Reported measurements

formula, source, electron mobility [cm²/(V s)]
"SiC (P63mc, 4H, low-field, n-type, doping 1e17 cm-3)", measured, 610
"ZnO (P63mc, film, 2.5e+18 carriers per cm³, wurtzite, n-type, undoped, polycrystalline, Zn-rich, 45 nm thick, ALD at 100 C, Hall, 298 K)", measured, 56.4
"Pb0.96Cd0.04Se (5.9e+19 carriers per cm³, face-centred cubic, n-type, 1% Sb-doped, Hall, 298 K)", measured, 107
"In2O3 (film, 4.3e+19 carriers per cm³, 0.3 at.% Eu-doped, sprayed, annealed 250 C 1 h in nitrogen, Hall)", measured, 11.85
"TiO2 (P42/mnm, rutile, in the basal plane)", measured, 0.16
"SiC (P63mc, 1e+18 carriers per cm³, 4H, approximate value)", measured, 400
"SiC (P63mc, film, 5.5e+15 carriers per cm³, 6H, n-type, N-doped epilayer, Hall)", measured, 366
"GaN (film, 7.8e+15 carriers per cm³, n-type, Si-doped, Hall, 298 K)", measured, 1070
"GaAs (film, 7.7e+14 carriers per cm³, n-type, Ge-doped epitaxial layer, 77 K)", measured, 48000
Se (α-monoclinic), measured, 4
"BaSnO3 (Pm-3m, cubic perovskite, doped with a few percent La, 298 K)", measured, 320
"Na (Hall, 298 K)", measured, 50.7
"GaAs (purest material, drift, 300 K)", measured, 9200
"Cd2GeO4 (crystalline, approximate value, Hall)", measured, 15
"ZnO (film, 8.7e+19 carriers per cm³, n-type, Li-implanted at 40 keV, unannealed, Hall, 298 K)", measured, 2.14
"GaAs (semi-insulating, undoped, LEC-grown, 2.44e7 ohm cm, Hall, 300 K)", measured, 6040
"ZnS (F-43m, zinc blende, heavily doped with Al or I, 1-10 ohm cm, Hall, 300 K)", measured, 140
GaAs (approximate value), measured, 7000
"SnO2 (film, 4.4e+20 carriers per cm³, nominally F-doped, spray deposited at 500-570 C)", measured, 37
"AlSb (F-43m, zincblende, high purity, 300 K)", measured, 200
Si (77 K), measured, 25000
"PbTe (Fm-3m, NaCl type)", measured, 1620
"SiC (hexagonal, 300 K)", measured, 300
"Al0.31Ga0.69N (film, 2.3e+17 carriers per cm³, n-type, undoped, after hydrogen plasma passivation, Hall, 298 K)", measured, 18.2